Values from experiment

ThCl4 (tetragonal) was studied experimentally, and its unit cell equals a = 8.49 Å, c = 7.483 Å.
Na8Al6Si6O24(OH)2(H2O)2 (P3, hydroxycancrinite) was studied experimentally, and its unit cell equals a = 12.7 Å, c = 5.18 Å.